For UB2, the band gap is zero.

UPt4Ir has a band gap of 0 eV. It is a metal.